Experimental results

- SiO2 (amorphous, vitreous silica, 15 K): linear thermal expansion coefficient (measured) -0.45 10⁻⁶/K
- MgO (fused material): linear thermal expansion coefficient (measured) 13.4 10⁻⁶/K
- Si (50 to 873 K): linear thermal expansion coefficient (measured) 2.9 10⁻⁶/K
- Pu (Fddd, gamma, face-centered orthorhombic, high-temperature phase, not at room temperature): linear thermal expansion coefficient (measured) 34.6 10⁻⁶/K